Laboratory data

Task: give the experimental result for V3O5.
Answer: Néel temperature 76 K

Task: give the experimental result for FeOOH (akaganeite).
Answer: Néel temperature 295 K

Task: give the experimental result for FeCl2.
Answer: Néel temperature 23.7 K

Task: give the experimental result for MnF2.
Answer: Néel temperature 67 K

Task: give the experimental result for SmFeAsO (spin-density-wave transition, approximate).
Answer: Néel temperature 140 K

Q: What Néel temperature has been measured for TmRh4B4?
A: 0.7 K.

Q: What Néel temperature has been measured for ErBa2Cu3O7 (ordering of rare-earth moments)?
A: 0.6 K.

Q: What Néel temperature has been measured for EuTiO3 (cubic)?
A: 5.2 K.